Values from experiment

Experiments find that TiB2 (ceramic, hot pressed, 98% dense) has a hardness of 26 GPa.